Laboratory data

## GdFeAsO0.9H0.1 (P4/nmm, ZrCuSiAs type)
Measured results
unit cell: a = 3.89 Å, c = 8.4 Å

## Tl1.83Ba2CuO6 (I4/mmm, tetragonal Tl-2201, oxygen content 6+delta; further annealed 500 C/2 h in argon)
Measured results
unit cell: a = 3.855 Å, c = 23.03 Å

## Al2Se3 (α, monoclinic)
Measured results
unit cell: a = 11.68 Å, b = 6.73 Å, c = 7.33 Å

## BaLu2S4 (CaFe2O4 type)
Measured results
unit cell: a = 11.9 Å, b = 14.32 Å, c = 3.96 Å

## Ca3SiO5 (powder, T1 triclinic)
Measured results
unit cell: a = 11.632 Å, b = 14.208 Å, c = 13.687 Å

## BaTi0.96Ce0.04O3 (powder, cubic)
Measured results
unit cell: a = 4.015 Å

## Na6Cs2(OH)2(H2O)5Zn6P6O24 (P63, cancrinite type)
Measured results
unit cell: a = 12.794 Å, c = 5.066 Å

## CeY3S6 (monoclinic, unique axis c (gamma angle given))
Measured results
unit cell: a = 11.02 Å, b = 11.31 Å, c = 4 Å